Values from experiment

As measured, KCl (Fm-3m, rock salt, Hill average from single-crystal elastic constants, 295 K) is found to have a shear modulus of 9.44 GPa.